Researchers measured Zn3P2 (D5_9) and found that its unit cell is a = 8.12 Å, c = 11.47 Å.
When Al70Ni16.5Co13.5 (decagonal quasicrystal, type I superstructure, rounded period along tenfold axis, along c) is measured, the unit cell is c = 8 Å.
Researchers measured Ir (fcc) and found that its unit cell is a = 3.84 Å.
Researchers measured Al(OH)3 (gibbsite) and found that its unit cell is a = 8.64 Å, b = 5.07 Å, c = 9.72 Å.
When YBa2Cu3O7 is measured, the unit cell is a = 3.82 Å, b = 3.89 Å.
When AgF2 (AgF2 type) is measured, the unit cell is a = 5.07 Å, b = 5.53 Å, c = 5.81 Å.
When Mg2(H2O)(BP3O9(OH)4) (orthorhombic) is measured, the unit cell is a = 7.09 Å, b = 8.6 Å, c = 16.35 Å.
When ZrSn0.5Ti0.5O4 (α-PbO2 type) is measured, the unit cell is a = 4.81 Å, b = 5.6 Å, c = 5.11 Å.
Researchers measured BaS (Fm-3m, rock salt) and found that its unit cell is a = 6.39 Å.
Researchers measured CoAsS (cobaltite, pseudocubic cell, 298 K) and found that its unit cell is a = 5.58 Å.
When Na2Pb5 (Pm-3m, L1_2) is measured, the unit cell is a = 4.87 Å.
Researchers measured K3H(SO4)2 and found that its unit cell is a = 9.78 Å, b = 5.67 Å, c = 14.67 Å.
Researchers measured ErCl3(H2O)6 (298 K) and found that its unit cell is a = 9.58 Å.
Researchers measured Cu2Cd3S2I4 (hexagonal) and found that its unit cell is a = 4.25 Å, c = 6.95 Å.
Researchers measured Ge4S6I4 (P-3, trigonal) and found that its unit cell is a = 10.64 Å, c = 9.46 Å.
When Mn5B2P (tetragonal) is measured, the unit cell is a = 5.54 Å, c = 10.49 Å.